Reported measurements

- Nb2O5 (M, approximate value): unit cell (experimental) c = 3.8 Å
- HgS (F-43m, zincblende): unit cell (experimental) a = 5.82 Å
- TlMgFeF6 (Fd-3m, RbNiCrF6 type): unit cell (experimental) a = 10.306 Å
- MgO (NaCl type): unit cell (experimental) a = 4.203 Å
- MgAl4O7 (cubic): unit cell (experimental) a = 8.02 Å
- K6Pr4(SO4)9(H2O)8 (C2/c setting, unique axis b): unit cell (experimental) a = 18.57 Å, b = 7.07 Å, c = 31.535 Å
- VBe2 (P63/mmc, C14): unit cell (experimental) a = 4.4 Å, c = 7.14 Å
- CsCaF3 (perovskite, cubic or pseudocubic perovskite cell): unit cell (experimental) a = 4.522 Å